Task: give the experimental result for RbBiF4.
Answer: density 6.3 g/cm³

Q: What density has been measured for U (298 K)?
A: 18.97 g/cm³.

Q: What density has been measured for KAl2Si3BO10(OH)2 (C2/c, boromuscovite 2M1)?
A: 2.89 g/cm³.

Q: What density has been measured for CoSb (hexagonal)?
A: 8.72 g/cm³.

Q: What density has been measured for SrMn2Si2O7(OH)2(H2O) (Cmcm, calculated from X-ray cell, natural mineral)?
A: 3.68 g/cm³.

Q: What density has been measured for Pt (Fm-3m, calculated from X-ray cell)?
A: 21.472 g/cm³.

Task: give the experimental result for CaCu(VO4)(OH) (P212121, tangeite, measured specific gravity).
Answer: density 3.75 g/cm³

Q: What density has been measured for EuNi12B6 (R-3m, SrNi12B6 type, calculated from unit cell)?
A: 7.84 g/cm³.

Q: What density has been measured for Eu (293 K)?
A: 5.259 g/cm³.

Q: What density has been measured for La (printed as specific gravity)?
A: 6.16 g/cm³.

Q: What density has been measured for W (bcc, drawn wire)?
A: 19.3 g/cm³.

Task: give the experimental result for Mg4(OH)2(CO3)3(H2O)3 (hydromagnesite).
Answer: density 2.236 g/cm³

Q: What density has been measured for Cu12Sb4S13 (I-43m, tetrahedrite, 298 K)?
A: 5.024 g/cm³.

Task: give the experimental result for SrB6 (cubic).
Answer: density 3.44 g/cm³

Q: What density has been measured for NiO (Fm-3m, bunsenite, from cell volume)?
A: 6.85 g/cm³.

Q: What density has been measured for LiF (Fm-3m, NaCl structure, X-ray density, 298 K)?
A: 2.64 g/cm³.

Task: give the experimental result for Tl4GeSe4 (monoclinic).
Answer: density 7.644 g/cm³

Task: give the experimental result for Nd2O3 (hexagonal, theoretical density).
Answer: density 7.28 g/cm³

Task: give the experimental result for CaSiO3 (perovskite, 298 K).
Answer: density 4.23 g/cm³

Q: What density has been measured for Li7Pb2?
A: 4.6 g/cm³.

Q: What density has been measured for H3PO2 (298 K)?
A: 1.49 g/cm³.

Q: What density has been measured for Mn (β)?
A: 7.29 g/cm³.

Task: give the experimental result for YbB6 (cubic, theoretical density).
Answer: density 5.55 g/cm³

Q: What density has been measured for C (graphite, approximate value, 298 K)?
A: 2.25 g/cm³.

Q: What density has been measured for HFe(SO4)2(H2O)4 (Pnma, rhomboclase, calculated from X-ray cell)?
A: 2.206 g/cm³.

Q: What density has been measured for ZrH1.9 (ε, tetragonal)?
A: 5.6 g/cm³.

Q: What density has been measured for Fe3(SO4)4(H2O)22 (bilinite, from unit cell)?
A: 1.993 g/cm³.

Q: What density has been measured for Fe3O4 (synthetic, aggregate of large crystals)?
A: 5.2 g/cm³.

Q: What density has been measured for KCl (specific gravity)?
A: 1.98 g/cm³.

Q: What density has been measured for MoCl3 (monoclinic, 298 K)?
A: 3.74 g/cm³.

Q: What density has been measured for Nd3Ni13B2 (P6/mmm, hexagonal)?
A: 8.41 g/cm³.

Task: give the experimental result for Ag3SbS3 (pyrargyrite, specific gravity, natural mineral).
Answer: density 5.8 g/cm³